Experimental results

## InPO4
Experimental results
band gap: 4.5 eV

## PbS (conduction band minimum at L, 300 K)
Experimental results
band gap: 0.41 eV

## CuInSe2 (film, solar cell absorber layer, 298 K)
Experimental results
band gap: 1.02 eV

## In2S3 (film, β, tetragonal, spray-deposited, O and Cl contaminants)
Experimental results
band gap: 2.64 eV